{"formula": "NdCaAlO4 (at 200-600 GHz, 5 to 300 K)", "source": "lab-measured", "static permittivity": 20}
{"formula": "CaGe2O5 (ceramic, at 10 GHz)", "source": "lab-measured", "static permittivity": 10.9}
{"formula": "Sr0.75Ba0.25Nb2O6 (along c)", "source": "lab-measured", "static permittivity": 3400}
{"formula": "SiO2 (amorphous, fused quartz, at 1 MHz, 293 K)", "source": "lab-measured", "static permittivity": 3.75}